Reported measurements

Measurements on Cu (polycrystal, cold-rolled textured sheet, in sheet plane, along 90 deg to rolling direction) yield a Young's modulus of 138 GPa.
By experiment, one obtains for B4C a Young's modulus of 445 GPa.
Measurements on Ni (polycrystal, fcc) yield a Young's modulus of 222 GPa.
By experiment, one obtains for V (quasi-isotropic, 298 K) a Young's modulus of 129 GPa.
By experiment, one obtains for Ti9Zr9NbTa (polycrystal, as-cast, arc-melted) a Young's modulus of 57 GPa.
Measurements on Al2O3 (whisker, along its axis, along [1120], 298 K) yield a Young's modulus of 420 GPa.
Measurements on W (773 K) yield a Young's modulus of 393 GPa.
Measurements on Au (273 K) yield a Young's modulus of 79 GPa.
Measurements on La (hcp) yield a Young's modulus of 38 GPa.
Measurements on Pt (99.9% Pt, 523 K) yield a Young's modulus of 169 GPa.
Measurements on Nb2O5 (ceramic, hot pressed, approximate value, 293 K) yield a Young's modulus of 150 GPa.
Measurements on SiO2 (amorphous, vitreous silica, 298 K) yield a Young's modulus of 73 GPa.
By experiment, one obtains for Fe (Im-3m, bcc, maximum over crystal directions, along [111]) a Young's modulus of 280 GPa.
By experiment, one obtains for Cu (polycrystal, wrought, deoxidized, soft, in tension) a Young's modulus of 110 GPa.
Measurements on Ti3SiC2 (approximate) yield a Young's modulus of 330 GPa.
Measurements on BaSO4 (barite, along 45 deg between a and c) yield a Young's modulus of 69 GPa.
By experiment, one obtains for Al (99.5% purity, dense, 293 K) a Young's modulus of 67 GPa.
Measurements on Au (typical rounded value) yield a Young's modulus of 80 GPa.
By experiment, one obtains for Mg (polycrystal, extruded) a Young's modulus of 46 GPa.
By experiment, one obtains for MgF2 a Young's modulus of 117 GPa.
Measurements on SiC (ceramic, α, pressureless-sintered dense commercial ceramic) yield a Young's modulus of 410 GPa.
By experiment, one obtains for MoS2 (single and few-layer) a Young's modulus of 270 GPa.
Measurements on Ni (film, electroplated microspecimen) yield a Young's modulus of 202 GPa.
By experiment, one obtains for Ni (commercial metal) a Young's modulus of 207 GPa.
By experiment, one obtains for Si3N4 (amorphous, film) a Young's modulus of 255 GPa.
By experiment, one obtains for Al (99.9+ purity) a Young's modulus of 69 GPa.
Measurements on Re (polycrystal, recrystallized, 293 K) yield a Young's modulus of 469 GPa.
Measurements on SiO2 (quartz, grains in sandstone, orientation unknown, mean of fitted distribution peak, 298 K) yield a Young's modulus of 120 GPa.
Measurements on W2C (hexagonal) yield a Young's modulus of 420 GPa.
Measurements on Ru yield a Young's modulus of 422 GPa.
By experiment, one obtains for Ni2MnGa (commercial magnetic shape memory alloy, nominal composition, along [001]) a Young's modulus of 20 GPa.
By experiment, one obtains for W (fully recrystallized bulk, 300 K) a Young's modulus of 410 GPa.